Reported measurements

formula, source, activation energy of diffusion [kJ/mol]
"CaMgSi2O6 (diopside, for Sr, along a)", lab-measured, 452
"Cu0.834Sn0.166 (polycrystal, for Cu, 811 to 998 K)", lab-measured, 83
"Ti0.957Fe0.043 (for Nb, 1273 to 1523 K)", lab-measured, 146.1
"Fe0.8959Si0.1041 (chemical diffusion, for Si, 1173 to 1373 K)", lab-measured, 212.4
"Cu (for Ru, 1221 to 1335 K)", lab-measured, 257.5
"Cu0.992Sb0.008 (polycrystal, for Cu, 1005 to 1145 K)", lab-measured, 200
"Nb0.05Ti0.95 (polycrystal, for Nb, 1123 to 1573 K)", lab-measured, 125.2
"Au (polycrystal, for Co, 973 to 1323 K)", lab-measured, 183.4
"Pb (dilute, for Pb)", lab-measured, 102
"Ti (polycrystal, α, for O, 573 to 1223 K)", lab-measured, 201
"Fe (bcc, paramagnetic ferrite, for Fe)", lab-measured, 240
"Ag (polycrystal, above 973 K, volume diffusion dominant, for Ag)", lab-measured, 192.5